Experimental results

Experiment gives HgS (F-43m, β (metacinnabar, sphalerite)) an elastic constant C11 of 81.3 GPa.

Experiments find that SiO2 (β-quartz, 873 K) has an elastic constant C11 of 118.4 GPa.

Experiments find that BaSO4 (barite, 298 K) has an elastic constant C11 of 89 GPa.

Experiments find that KMnF3 (perovskite, 293 K) has an elastic constant C11 of 115.3 GPa.